Values from experiment

- CoFe2O4 (spinel): saturation moment per atom (experimental) 0.543 μB
- MnAs0.9P0.1 (MnP type, field-induced ferromagnetic state, double helical at zero field): saturation moment per atom (experimental) 0.8 μB
- BaNi1.34Fe16.66O25.67F1.33 (P63/mmc, W, 0 K): saturation moment per atom (experimental) 0.6765 μB
- YbNi5 (P6/mmm, CaCu5 type, saturation moment per rare earth ion, Ni non-magnetic, along c): saturation moment per atom (experimental) 0.6 μB
- Fe (saturation moment): saturation moment per atom (experimental) 2.22 μB
- Ni0.702Fe0.198Rh0.1 (Fm-3m, powder, fcc, from room-temperature magnetisation, 293 K): saturation moment per atom (experimental) 0.92 μB
- Ba2Mg2Fe12O22 (Y-type hexagonal ferrite, 0 K): saturation moment per atom (experimental) 0.182 μB
- Y3Fe5O12 (Ia-3d, garnet): saturation moment per atom (experimental) 0.25 μB
- MnB (from low-temperature saturation magnetisation): saturation moment per atom (experimental) 0.96 μB
- Na2NiCoF7 (weberite type): saturation moment per atom (experimental) 0.082 μB
- Co2FeSi (film, film on Al2O3, extrapolated to 0 K, 0 K): saturation moment per atom (experimental) 1.25 μB
- Ni3Mn (atomically disordered): saturation moment per atom (experimental) 0.1 μB
- NpNi2 (Fd-3m, cubic Laves phase (MgCu2 type)): saturation moment per atom (experimental) 0.333 μB
- GdCo11.5Fe0.5B6: saturation moment per atom (experimental) 0.0684 μB
- Fe (Im-3m, bcc, from saturation magnetisation at 0 K, 0 K): saturation moment per atom (experimental) 2.2 μB
- GdCo4.5Cu0.5 (4.2 K): saturation moment per atom (experimental) 0.108 μB
- Ni (Im-3m, film, bcc, grown on GaAs(100), thickness up to 3.5 nm): saturation moment per atom (experimental) 0.52 μB
- SrFe12O19 (M-type hexagonal ferrite, 0 K): saturation moment per atom (experimental) 0.644 μB
- DyCo4B: saturation moment per atom (experimental) 0.983 μB
- CoFe2O4: saturation moment per atom (experimental) 0.563 μB
- NiCr2O4 (spinel): saturation moment per atom (experimental) 0.02 μB
- Fe0.803Al0.197 (extrapolated to 0 K): saturation moment per atom (experimental) 1.74 μB
- Y3Fe5O12: saturation moment per atom (experimental) 0.25 μB
- Co2TiSb (low temperature compared to Tc): saturation moment per atom (experimental) 0.405 μB
- Tb3Fe26.0Cr3.0 (3:29 structure, 300 K): saturation moment per atom (experimental) 0.531 μB
- Er6Mn23: saturation moment per atom (experimental) 1.59 μB
- Sc2FeRh5B2 (at 5 T, 1.7 K): saturation moment per atom (experimental) 0.33 μB
- Tl2Mn2O7 (Fd-3m, pyrochlore): saturation moment per atom (experimental) 0.498 μB
- Co2Cr0.6Fe0.4Al (Pm-3m, film, B2, epitaxial (110) on a-plane Al2O3, grown at 1000 K): saturation moment per atom (experimental) 0.5 μB
- CrFe2O4 (Fd-3m, spinel, 10 K): saturation moment per atom (experimental) 0.292 μB
- Ni2MnIn (Heusler): saturation moment per atom (experimental) 1.1 μB
- CoFe2O4 (inverse spinel, 0 K): saturation moment per atom (experimental) 0.529 μB